Experimental results

formula	transverse speed of sound (measured) [km/s]
LiNbO3 (propagation along z, polarised perpendicular to z, along c)	3.5885
CaMgSi2O6 (diopside, displacement along [100], along [011])	4.19
Fe (α, along [100], 293 K)	3.77
InAs (along [111], 293 K)	2.14
SiO2 (α-quartz, Z-cut plate, shear mode, along c)	4.677
MgSiO3 (perovskite, isotropic average from elastic moduli, 298 K)	6.69
Mg0.85Fe0.15SiO3 (orthopyroxene, displacement along [010], along [101])	4.918
LiI (Fm-3m, polycrystal, NaCl structure, derived from elastic constants and density, VRH average)	1.609